Values from experiment

formula & method & magnetic order \\
\hline
MnCO3 (weak ferromagnetism) & experiment & antiferromagnetic \\
Ho0.3Dy0.7Ni2B2C & experiment & antiferromagnetic \\